{"formula": "Yb1.2Mo6S8 (R-3, Chevrel, approximate)", "source": "measured", "superconducting temperature [K]": 8.7}
{"formula": "V3Pt (Pm-3n, A15)", "source": "measured", "superconducting temperature [K]": 2.8}
{"formula": "SnTaV2 (Pm-3n, A15)", "source": "measured", "superconducting temperature [K]": 2.8}
{"formula": "YBa2(Cu0.95Co0.05)3O7 (approximate; annealed in high-pressure oxygen; oxygen content nominal (7-delta))", "source": "measured", "superconducting temperature [K]": 80}
{"formula": "Ba(Fe0.92Co0.08)2As2", "source": "measured", "superconducting temperature [K]": 25}
{"formula": "Th3Al2 (tetragonal)", "source": "measured", "superconducting temperature [K]": 2.6}
{"formula": "MoIr (hexagonal)", "source": "measured", "superconducting temperature [K]": 1.85}
{"formula": "Tl2Ba2Ca2Cu3O10 (Tl-2223, optimally doped)", "source": "measured", "superconducting temperature [K]": 125}
{"formula": "Ti0.605Zr0.395 (P63/mmc, α (equilibrium hcp), annealed)", "source": "measured", "superconducting temperature [K]": 1.15}
{"formula": "AlSr2Ca3Cu4O11 (tetragonal)", "source": "measured", "superconducting temperature [K]": 110}
{"formula": "HfV2 (Laves C15)", "source": "measured", "superconducting temperature [K]": 9}
{"formula": "TlBa2Ca2Cu3O9 (approximate value)", "source": "measured", "superconducting temperature [K]": 120}
{"formula": "Yb0.9Gd0.1Ba2Cu3O7 (ceramic, zero resistivity, oxygen content 7-delta, sintered at 900 C)", "source": "measured", "superconducting temperature [K]": 91.1}
{"formula": "YBa2Cu3O7 (onset, nominal oxygen content)", "source": "measured", "superconducting temperature [K]": 91}
{"formula": "H0.12Ta0.88 (body-centred cubic)", "source": "measured", "superconducting temperature [K]": 2.81}
{"formula": "Ho0.6Er0.4Rh4B4 (upper transition of reentrant superconductor)", "source": "measured", "superconducting temperature [K]": 7.2}
{"formula": "Ti65Nb15Ta20 (polycrystal, recrystallized 875 C, then cold drawn wire)", "source": "measured", "superconducting temperature [K]": 8.1}
{"formula": "K2Ba4C60 (bcc)", "source": "measured", "superconducting temperature [K]": 3.6}
{"formula": "MgB2 (P6/mmm, isotopically pure boron-11, 2% onset criterion)", "source": "measured", "superconducting temperature [K]": 39.2}
{"formula": "NbN (Fm-3m, film, B1)", "source": "measured", "superconducting temperature [K]": 17.1}
{"formula": "MgB2 (film, onset, zero field, thick film on YSZ heat treated at 900 C, zero resistance at 32.7 K)", "source": "measured", "superconducting temperature [K]": 38.3}
{"formula": "LiTi2O4 (Fd-3m, spinel)", "source": "measured", "superconducting temperature [K]": 13}
{"formula": "BSr2Ca3Cu4O11 (tetragonal)", "source": "measured", "superconducting temperature [K]": 110}
{"formula": "InPb", "source": "measured", "superconducting temperature [K]": 6.65}
{"formula": "Be", "source": "measured", "superconducting temperature [K]": 0.022672}
{"formula": "Nb (Im-3m, bcc)", "source": "measured", "superconducting temperature [K]": 8.98}
{"formula": "Pb0.38Bi0.62 (amorphous)", "source": "measured", "superconducting temperature [K]": 6.9}
{"formula": "Sr0.08WO3 (hexagonal)", "source": "measured", "superconducting temperature [K]": 4}
{"formula": "Pr1.85Ce0.15CuO4 (T', approximate, same value quoted for R = Pr to Sm)", "source": "measured", "superconducting temperature [K]": 24}
{"formula": "Tl2Ba2Ca3Cu4O12 (2234)", "source": "measured", "superconducting temperature [K]": 119}
{"formula": "ErBa2Cu3O7 (ceramic, 123, nominal oxygen content)", "source": "measured", "superconducting temperature [K]": 90}
{"formula": "ZrN (Fm-3m, NaCl type)", "source": "measured", "superconducting temperature [K]": 10.6}